Task: give the experimental result for FeSe2.
Answer: band gap 0.9 eV

Q: What band gap has been measured for Ga0.62In0.38P (electroluminescence, 300 K)?
A: 2.21 eV.

Task: give the experimental result for AgGaTe2 (I-42d, chalcopyrite).
Answer: band gap 1.35 eV

Task: give the experimental result for InAs (direct, at zone centre, 0 K).
Answer: band gap 0.42 eV

Q: What band gap has been measured for CuSeO3?
A: 3.9 eV.

Task: give the experimental result for PbTe (Fm-3m, NaCl type, 77 K).
Answer: band gap 0.22 eV

Q: What band gap has been measured for GaAs (optical absorption, 21 K)?
A: 1.52 eV.

Task: give the experimental result for ZnO (bulk).
Answer: band gap 3.31 eV

Task: give the experimental result for GaAs (direct, approximate).
Answer: band gap 1.42 eV

Q: What band gap has been measured for AlP (adamantine, 300 K)?
A: 2.41 eV.

Q: What band gap has been measured for Ag2O (Pn-3m)?
A: 1.2 eV.

Q: What band gap has been measured for ZnTe (direct, Γ15v-Γ1c transition)?
A: 2.3 eV.

Q: What band gap has been measured for Bi2Te3 (R-3m, rhombohedral)?
A: 0.14 eV.

Task: give the experimental result for Ag2In2SiS6 (monoclinic).
Answer: band gap 2.0 eV

Task: give the experimental result for SiC (α, 300 K).
Answer: band gap 2.99 eV

Q: What band gap has been measured for Si (300 K)?
A: 1.11 eV.

Q: What band gap has been measured for Si2Sb2Te5 (polycrystal)?
A: 0.62 eV.

Q: What band gap has been measured for PbTe (rock salt, direct, 300 K)?
A: 0.32 eV.

Task: give the experimental result for Cu2ZnGeS4 (Pmn21, wurtz-stannite, indirect, average or recommended value, 300 K).
Answer: band gap 2.02 eV

Q: What band gap has been measured for GaN (P63mc, wurtzite, direct, 0 K)?
A: 3.51 eV.

Task: give the experimental result for InN (film, intrinsic, low electron concentration, optical absorption).
Answer: band gap 0.65 eV

Task: give the experimental result for Ag3In5Se9 (photoconductivity, 300 K).
Answer: band gap 1.22 eV

Q: What band gap has been measured for ZnTe (zincblende, direct, 300 K)?
A: 2.28 eV.

Task: give the experimental result for WSe2 (indirect, bulk).
Answer: band gap 1.2 eV

Task: give the experimental result for AuSe (α, bulk).
Answer: band gap 0.6 eV

Q: What band gap has been measured for TiO2 (P42/mnm, rutile, bulk, typical value)?
A: 3.0 eV.

Task: give the experimental result for GaAs0.88Sb0.12 (F-43m, zinc blende, direct, 300 K).
Answer: band gap 1.15 eV

Task: give the experimental result for OsP4 (P-1, powder, h, triclinic, thermal gap, twice the resistivity activation energy, resistivity vs temperature, 450 to 500 K).
Answer: band gap 0.6 eV

Task: give the experimental result for InSb (direct, at or near helium temperature, magnetoabsorption, 4 K).
Answer: band gap 0.24 eV

Task: give the experimental result for Bi2S3 (direct, 77 K).
Answer: band gap 1.45 eV

Task: give the experimental result for BiYWO6.
Answer: band gap 2.71 eV

Task: give the experimental result for Hg0.80Cd0.20Te (300 K).
Answer: band gap 0.17 eV